| Crystal | Eg (eV) |
|---|---|
| Cu₂HgSnSe₄ | 0.17 |
| Cu₂Tl₂SnS₄ | 1.4 |